Measured properties

GdCo2 (cubic) by measurement -> magnetic order ferrimagnetic